Reported measurements

- Na2Al2Si3O10(H2O)2 (natrolite): bulk modulus (experimental) 46.6 GPa
- Rb: bulk modulus (experimental) 3.06 GPa
- BaSO4 (barite, adiabatic, 298 K): bulk modulus (experimental) 55 GPa
- K8Si46 (clathrate, 298 K): bulk modulus (experimental) 86 GPa
- TiO2 (P42/mnm, rutile, isothermal, K' assumed 4): bulk modulus (experimental) 222 GPa
- Th (0 K): bulk modulus (experimental) 58.1 GPa
- K2CrO4: bulk modulus (experimental) 26 GPa
- Fe (Im-3m, bcc, 298 K): bulk modulus (experimental) 168 GPa
- Sn (tetragonal, Reuss value from single-crystal elastic constants, 293 K): bulk modulus (experimental) 52.6 GPa
- CaMgSiO4 (Pnma, monticellite (olivine), adiabatic, 298 K): bulk modulus (experimental) 106 GPa
- Fe (polycrystal, soft, 293 K): bulk modulus (experimental) 170 GPa
- Ir (Fm-3m, powder, fcc, P-V-T equation of state fit, 298 K): bulk modulus (experimental) 360 GPa
- Fe3Al2Si3O12 (Ia-3d, garnet, adiabatic): bulk modulus (experimental) 169 GPa
- ZnO (P63mc, wurtzite, isothermal, Hill average, 298 K): bulk modulus (experimental) 142.02 GPa
- Sn: bulk modulus (experimental) 52.9 GPa
- Mg1.8Fe0.2SiO4 (olivine, isothermal, isotropic average, 1000 K): bulk modulus (experimental) 112.1 GPa
- CdTe (F-43m, zincblende): bulk modulus (experimental) 44.5 GPa
- KI (Fm-3m, rocksalt, isothermal, from compiled compressibilities, 298 K): bulk modulus (experimental) 11.7 GPa
- Al2O3: bulk modulus (experimental) 255 GPa
- La (hexagonal): bulk modulus (experimental) 24.29 GPa
- Cl (solid): bulk modulus (experimental) 13.1 GPa
- H2O (ice I, adiabatic, 257 K): bulk modulus (experimental) 8.72 GPa
- MgAl2O4 (Fd-3m, spinel, natural ordered spinel, isothermal, from adiabatic modulus, 723 K): bulk modulus (experimental) 193.6 GPa
- BN (F-43m, zinc blende, adiabatic, derived from elastic constants, 300 K): bulk modulus (experimental) 400 GPa
- Si (isotropic aggregate from single-crystal elastic data): bulk modulus (experimental) 97.9 GPa
- Ar (solid, solid, below room temperature): bulk modulus (experimental) 1.3 GPa
- MnO (manganosite, adiabatic, 298 K): bulk modulus (experimental) 153 GPa
- Mg1.8Fe0.2SiO4 (isothermal): bulk modulus (experimental) 128 GPa
- MgO: bulk modulus (experimental) 165 GPa
- Yb2O3 (Ia-3, polycrystal, Mn2O3 type, isothermal, 298 K): bulk modulus (experimental) 143.5 GPa
- Fe40Co40B20 (amorphous, metallic glass, derived from measured elastic constants, 298 K): bulk modulus (experimental) 184 GPa
- GaAs (isothermal, 298 K): bulk modulus (experimental) 74.66 GPa